| formula | optical gap [eV], experimental |
|---|---|
| BaO (film, onset of strong absorption and photoconductivity, optical absorption) | 3.7 |
| Cu3AsSe4 (optical, 300 K) | 0.86 |